Q: What elastic constant C22 has been measured for MgSiO3 (enstatite (orthorhombic pyroxene), 298 K)?
A: 177.9 GPa.